Sr0.5Ba0.5Nb2O6 (along [001]) | experimental | longitudinal speed of sound 5.5 km/s
CaCO3 (R-3c, calcite, along [001]) | experimental | longitudinal speed of sound 5.43 km/s
Ir (298 K) | experimental | longitudinal speed of sound 5.38 km/s
MgO (periclase, VRH aggregate from single-crystal moduli, 298 K) | experimental | longitudinal speed of sound 9.7 km/s
Hg2Br2 (tetragonal, Hill average of single-crystal constants, 298 K) | experimental | longitudinal speed of sound 1.971 km/s
(Mg0.92Fe0.075)2SiO4 (olivine, Hill average of single-crystal constants, 298 K) | experimental | longitudinal speed of sound 8.386 km/s
H2O (ice) | experimental | longitudinal speed of sound 4 km/s
KCl0.205Br0.795 (Fm-3m, rock salt, Hill average from single-crystal constants, 298 K) | experimental | longitudinal speed of sound 3.195 km/s
KBr (bulk (plate) velocity, X-cut, along [100]) | experimental | longitudinal speed of sound 3.48 km/s
Mg1.86Fe0.14SiO4 (olivine, along [100]) | experimental | longitudinal speed of sound 9.887 km/s
Na (solid, probably near melting point) | experimental | longitudinal speed of sound 3 km/s
Fe3C (298 K) | experimental | longitudinal speed of sound 5.2 km/s
NaClO3 (cubic, along [110], 298 K) | experimental | longitudinal speed of sound 4.18 km/s
NaCl (Fm-3m, rock salt, Hill average of measured single-crystal constants, 295 K) | experimental | longitudinal speed of sound 4.524 km/s
PbF2 (Fm-3m, fluorite, Hill average of single-crystal constants, 298 K) | experimental | longitudinal speed of sound 3.407 km/s
BaO (along [111], 293 K) | experimental | longitudinal speed of sound 4.61 km/s
SiO2 (amorphous, acoustic velocity for backward Brillouin scattering) | experimental | longitudinal speed of sound 5.95 km/s
Cr2FeO4 (298 K) | experimental | longitudinal speed of sound 8.65 km/s
InP (F-43m, zincblende, along [110]) | experimental | longitudinal speed of sound 5.09 km/s
Co2GeO4 (Fd-3m, polycrystal, spinel) | experimental | longitudinal speed of sound 7.08 km/s
Be | experimental | longitudinal speed of sound 12.3 km/s